Reported measurements

| composition | magnetic order, lab-measured |
|---|---|
| Tb (below 220 K) | ferromagnetic |
| MgCr2O4 (normal spinel) | antiferromagnetic |
| PbFe0.5Nb0.5O3 (perovskite, G-type, coexists with spin glass below 10-20 K) | antiferromagnetic |
| Ir2MnAl (L21) | antiferromagnetic |
| DyPt2Al3 (Cmmm, YPt2Al3 type) | ferromagnetic |
| NdBa2Cu3O6 (Nd sublattice) | antiferromagnetic |
| Mg0.05Mn0.95TiO3 | antiferromagnetic |
| Ni3Pt (Pm-3m, Cu3Au type, ordered state) | ferromagnetic |
| Dy (helical antiferromagnetic at higher temperature) | ferromagnetic |
| FeCrNiO4 (Fd-3m, spinel) | ferrimagnetic |
| Pd2MnSb (Fm-3m, L2_1, appeared only weakly ferromagnetic) | ferromagnetic |
| TbMnAl (Fd-3m, MgCu2 type) | antiferromagnetic |
| Nd2CuO4 | antiferromagnetic |
| Mn5Ge3 (P63/mcm, D8_8, 10 K) | ferromagnetic |
| YBaMn2O5 | ferrimagnetic |
| RbFeF3 (perovskite) | antiferromagnetic |